Laboratory data

composition, source, Curie temperature [°C]
"Fe0.94Ge0.06 (α solid solution, heat treated at 1000 C)", experimental, 740
Fe (approximate value), experimental, 770
"Mn0.40Fe0.15Al0.45 (Pm-3m, kappa phase (CsCl type))", experimental, 30
Fe (approximate), experimental, 770
BaNi0.5Zn0.5Fe17O27, experimental, 450
"Fe2.58Ti0.42O4 (Fd-3m, inverse spinel)", experimental, 230
Fe0.229Ni0.771, experimental, 580
"Y1.0Sm0.5Lu0.7Ca0.8Fe4.2Ge0.8O12 (Ia-3d, film, garnet)", experimental, 210